SiO2 (tridymite (orthorhombic C2221), high-temperature form, near 300 C) by measurement -> unit cell a = 8.74 Å, b = 5.04 Å, c = 8.28 Å